Experimental results

By experiment, one obtains for PbVO3 (P4mm, tetragonal perovskite, to cubic, approximate value, 298 K) a transition pressure of 2 GPa.
Measurements on Rb6.15Si46 (Pm-3n, type I clathrate, to isostructural volume-collapsed phase) yield a transition pressure of 24 GPa.
By experiment, one obtains for ZnO (ZnS type, to NaCl or NiAs type (coordination 4 to 6)) a transition pressure of 9.1 GPa.
By experiment, one obtains for Na (to cI16, 300 K) a transition pressure of 115 GPa.
By experiment, one obtains for TmTe (Fm-3m, NaCl-type, to tetragonal phase) a transition pressure of 8 GPa.
By experiment, one obtains for Na2S (Fm-3m, antifluorite, to anticottunite (anti-PbCl2)) a transition pressure of 7 GPa.
By experiment, one obtains for Fe (α, to ε phase, 298 K) a transition pressure of 11.2 GPa.
Measurements on InN (P63mc, wurtzite, to rock-salt (NaCl), on loading) yield a transition pressure of 12.1 GPa.
Measurements on GaSb (F-43m, zincblende, to GaSb-II (beta-tin type)) yield a transition pressure of 6.2 GPa.
Measurements on Fe2O3 (R-3c, hematite, to ζ-Fe2O3 (distorted perovskite), on compression, 298 K) yield a transition pressure of 49 GPa.
Measurements on ZnS (F-43m, zincblende, to NaCl structure, on pressure increase, 298 K) yield a transition pressure of 15 GPa.
By experiment, one obtains for Sb2O3 (high-pressure phase of β-Sb2O3, to amorphous, Ne medium) a transition pressure of 33 GPa.